Experiment gives CaSO4 (anhydrite, isotropic polycrystal average) a transverse speed of sound of 3.37 km/s.
Experiment gives KAl3Si3O10(OH)2 (muscovite, displacement along [001], along [110]) a transverse speed of sound of 2.16 km/s.